Experimental results

- Pd0.9Pt0.1Te2: superconducting temperature (experimental) 1.65 K
- Tl (film, highest value, enhanced by optimised thin-film deposition): superconducting temperature (experimental) 2.6 K